As measured, Li2WO4 is found to have a formation enthalpy of -1603 kJ/mol.
IrBr3 (298.15 K) was studied experimentally, and its formation enthalpy equals -177.8 kJ/mol.
As measured, NH4Cl (solid, 298 K) is found to have a formation enthalpy of -315.6 kJ/mol.
As measured, Al2Se3 (Cc, monoclinic, 298.15 K) is found to have a formation enthalpy of -566.9 kJ/mol.
Ca(H2PO4)2(H2O) (triclinic) was studied experimentally, and its formation enthalpy equals -3410 kJ/mol.
As measured, CaSO4 (α, 298 K) is found to have a formation enthalpy of -1425.2 kJ/mol.
As measured, CsCl (298 K) is found to have a formation enthalpy of -432.9 kJ/mol.
As measured, Pb(BO2)2 is found to have a formation enthalpy of -1550 kJ/mol.
MnI2 (298 K) was studied experimentally, and its formation enthalpy equals -243 kJ/mol.
WIO2 was studied experimentally, and its formation enthalpy equals -557.7 kJ/mol.
As measured, CuSO4 (chalcocyanite, 298 K) is found to have a formation enthalpy of -771.4 kJ/mol.
CaF2 (Fm-3m, fluorite, 298.15 K) was studied experimentally, and its formation enthalpy equals -1225.2 kJ/mol.
As measured, MgBr2 (298 K) is found to have a formation enthalpy of -519 kJ/mol.
HgO (red form, from decomposition of 2HgO, 298 K) was studied experimentally, and its formation enthalpy equals -90.93 kJ/mol.
HI3O8 (298 K) was studied experimentally, and its formation enthalpy equals -385.8 kJ/mol.
As measured, RbH (Fm-3m, rock salt, 298 K) is found to have a formation enthalpy of -55 kJ/mol.
Al2(SO4)3(H2O)18 (298.15 K) was studied experimentally, and its formation enthalpy equals -8865 kJ/mol.
ZnSe2O5 (298.15 K) was studied experimentally, and its formation enthalpy equals -888.3 kJ/mol.
V2C (cph metal sublattice, 298 K) was studied experimentally, and its formation enthalpy equals -138 kJ/mol.
As measured, FeSO4(NH3)4 (298 K) is found to have a formation enthalpy of -1389.1 kJ/mol.
As measured, Fe2O3 (from enthalpy of combustion of the metal) is found to have a formation enthalpy of -824.2 kJ/mol.
As measured, WO2.72 (298 K) is found to have a formation enthalpy of -753.9 kJ/mol.
CaSO4(H2O)0.5 (β, fine-grained, 298 K) was studied experimentally, and its formation enthalpy equals -1574.6 kJ/mol.
As measured, KBF4 (298 K) is found to have a formation enthalpy of -1882 kJ/mol.